compound & method & Schottky barrier for holes [eV] \\
\hline
Si (p-type Si, with PtSi) & experiment & 0.21 \\
SiC (P63mc, 6H, p-type, linear fit in T, with Ni, 300 K) & experiment & 1.6 \\
Si ((100) face, p-type Si, approximate, with YbSi1.8) & experiment & 0.88 \\
Si (boron dopant segregation at interface, with NiSi) & experiment & 0.1 \\